Laboratory data

When Ca (Im-3m, β, bcc, high-temperature phase, above 716 K) is measured, the unit cell is a = 4.48 Å. Researchers measured SnNd3C (Pm-3m, cubic antiperovskite) and found that its unit cell is a = 5.028 Å. Researchers measured Ni13P3Sn8 (T4, triclinic Ni13P3Sn8 type) and found that its unit cell is b = 21.938 Å. Researchers measured Sc2FeRh5B2 (P4/mbm, 298 K) and found that its unit cell is a = 9.284 Å, c = 3.059 Å.